Measured properties

compound, source, activation energy of ionic conduction [eV]
"(ZrO2)0.854(Nd2O3)0.146 (from conductivity in air, for O, 973 to 1673 K)", measured, 1.08
RbSn2F5 (for F), measured, 0.68
"CaF2 (from sigma T fit, 893 to 1253 K)", measured, 2.13
"NaAl11O17 (β-alumina, for Na)", measured, 0.165